Measured properties

composition, source, unit cell
Al2SiO4F2 (topaz), lab-measured, "a = 4.64 Å, b = 8.78 Å, c = 8.38 Å"
Mg2Pr4Ti3Si4O22, lab-measured, "a = 13.57 Å, b = 5.643 Å, c = 11.66 Å"
Ag5Zn8 (cubic), lab-measured, a = 9.349 Å
Ba2.62Pb1.38Sb4S10 (monoclinic), lab-measured, "a = 8.84 Å, b = 8.204 Å, c = 26.762 Å"
FeF3 (DO12), lab-measured, "a = 5.23 Å, c = 13.38 Å"
"CeBrH0.70 (R-3m, ZrCl type)", lab-measured, "a = 4.064 Å, c = 29.437 Å"
"BaNiO3 (P63/mmc, hexagonal)", lab-measured, "a = 5.631 Å, c = 4.808 Å"
Fe3Mo3C (cubic M6C), lab-measured, a = 11.12 Å